Laboratory data

NaAlSi3O8 (albite, printed as specific gravity) | experimental | density 2.62 g/cm³
NaFeS2(H2O)2 (C2/c, erdite, calculated from X-ray cell) | experimental | density 2.22 g/cm³